Nb3(PO4)5 | experimental | density 2.83 g/cm³
Mg (hexagonal, 240 K) | experimental | density 1.7552 g/cm³
MgO2 | experimental | density 3.3 g/cm³
MnGaF5(H2O)7 (orthorhombic) | experimental | density 2.22 g/cm³